composition	hole mobility (measured) [cm²/(V s)]
Si (p-type, effective over heavy and light holes, 298 K)	480